Some typical values of the band gap are 2.62 eV for Y2InSbO7 and 0.5 eV for Ca5Al2Sb6.